[lab-measured] C (graphene, CVD graphene, before chemical doping): work function = 4.2 eV
[lab-measured] C: work function = 4.36 eV
[lab-measured] Pr (W0 in W = W0 + alpha T, extrapolated to 0 K): work function = 2.7 eV
[lab-measured] W (bare metal): work function = 4.52 eV